Values from experiment

Al (cubic, 298 K) by measurement -> elastic constant C44 28.34 GPa
LiTaO3 by measurement -> elastic constant C44 94.9 GPa
ZnS (298 K) by measurement -> elastic constant C44 46.2 GPa
KGa(SO4)2(H2O)12 (alum) by measurement -> elastic constant C44 8.49 GPa